Measured properties

According to lab measurements, Y (α, 298 K) has a standard entropy of 44.4 J/(mol K).
According to lab measurements, HgS (298.15 K) has a standard entropy of 88.3 J/(mol K).
In the laboratory, VCl3 (R-3, 298 K) shows a standard entropy of 130.9 J/(mol K).
In the laboratory, CaCO3 (Pnma, aragonite, 298 K) shows a standard entropy of 93.9 J/(mol K).